FePt (CuAuI type, uniaxial Ku) was studied experimentally, and its magnetic anisotropy constant equals 7 MJ/m³.
BaCo1.85Fe16.2O27 (uniaxial Ku1, 300 K) was studied experimentally, and its magnetic anisotropy constant equals -0.4 MJ/m³.
Fe (298 K) was studied experimentally, and its magnetic anisotropy constant equals 0.045 MJ/m³.
As measured, Gd21Co79 (amorphous, film, uniaxial anisotropy constant Ku) is found to have a magnetic anisotropy constant of 0.01 MJ/m³.
As measured, Mn0.45Zn0.55Fe2O4 (cubic, 298 K) is found to have a magnetic anisotropy constant of -0.00038 MJ/m³.
As measured, Cu2MnAl (Fm-3m, L2_1 (Heusler), 298 K) is found to have a magnetic anisotropy constant of -0.00015 MJ/m³.
Mg0.75Fe2.25O4 (K1, 88 K) was studied experimentally, and its magnetic anisotropy constant equals -0.012 MJ/m³.
As measured, Li0.5Fe2.5O4 (Fd-3m, spinel, K1, 293 K) is found to have a magnetic anisotropy constant of -0.0085 MJ/m³.
Fe (77 K) was studied experimentally, and its magnetic anisotropy constant equals 0.051 MJ/m³.
As measured, Fe0.35Ni0.65 (K1, 293 K) is found to have a magnetic anisotropy constant of 0.0015 MJ/m³.
Ba2Fe30O46 (X-type hexaferrite, 293 K) was studied experimentally, and its magnetic anisotropy constant equals 0.14 MJ/m³.
Co (P63/mmc, hcp, uniaxial magnetocrystalline anisotropy, rounded value, along c) was studied experimentally, and its magnetic anisotropy constant equals 0.6 MJ/m³.